When BeO (ceramic, 99.5% BeO, density 2.87 g/cm3, 773 K) is measured, the thermal conductivity is 55 W/(m K). Researchers measured Ni (200 K) and found that its thermal conductivity is 106 W/(m K). When CaSO4 (anhydrite) is measured, the thermal conductivity is 5.1 W/(m K). Researchers measured SiC (ceramic, α, 1366 K) and found that its thermal conductivity is 19 W/(m K). Researchers measured Al2O3 (ceramic, commercial substrate, density 3.6 g/cm3) and found that its thermal conductivity is 21 W/(m K). When TiC (ceramic, approximate, dense, depends on metal/carbon ratio, 1273 K) is measured, the thermal conductivity is 40 W/(m K). Researchers measured Be (P63/mmc, polycrystal, hcp α, 99.9% pure, 200 K) and found that its thermal conductivity is 330 W/(m K). Researchers measured SiC (ceramic, α, pressureless sintered, 0.4 wt% B and 0.5 wt% C additives, about 2% porosity, 1273 K) and found that its thermal conductivity is 35.7 W/(m K). Researchers measured Ge (Fd-3m, 250 K) and found that its thermal conductivity is 74.9 W/(m K). Researchers measured Zn41Sb59 (amorphous, 298 K) and found that its thermal conductivity is 0.19 W/(m K). Researchers measured Nb0.44V0.44Ta0.12CoSb (F-43m, polycrystal, half-Heusler, total, hot pressed at 1000 C, 298 K) and found that its thermal conductivity is 3.3 W/(m K). Researchers measured Al (99.996% pure, 14 K) and found that its thermal conductivity is 6490 W/(m K). Researchers measured Pd (473 K) and found that its thermal conductivity is 75.5 W/(m K). When GaP (p-type, 150 K) is measured, the thermal conductivity is 210 W/(m K). When Sr0.92La0.08TiO3 (polycrystal, 773 K) is measured, the thermal conductivity is 2 W/(m K). Researchers measured LiF (Fm-3m, 250 K) and found that its thermal conductivity is 19 W/(m K).